Values from experiment

U3Si (I4/mcm, D0c type) was studied experimentally, and its resistivity equals 55 μΩ cm. Pt (1273 K) was studied experimentally, and its resistivity equals 43.5 μΩ cm. As measured, CeN (cubic) is found to have a resistivity of 30 μΩ cm. K (polycrystal, 100 K) was studied experimentally, and its resistivity equals 1.79 μΩ cm.